## Na2S2O6(H2O)2 (yellow light, least principal value)
Experimental results
refractive index: 1.5

## GaSb (7.5e+16 carriers per cm³, at 1800 nm, p-type, 298 K)
Experimental results
refractive index: 3.8

## NH4H2PO4 (at 213.856 nm, relative to air, in the basal plane, 298 K)
Experimental results
refractive index: 1.6

## PbS (extrapolated to infinite wavelength)
Experimental results
refractive index: 4.2